compound, source, unit cell
MoO3, experimental, "a = 13.855 Å, b = 3.696 Å, c = 3.963 Å"
"SN (brown (SN)x polymer, differs from normal form)", experimental, a = 4.302 Å
U2Ni2Si7 (powder), experimental, "a = 3.964 Å, b = 20.85 Å, c = 3.964 Å"
"ErGaZn5O8 (R-3m, (1,5)-type)", experimental, "a = 3.298 Å, c = 56.61 Å"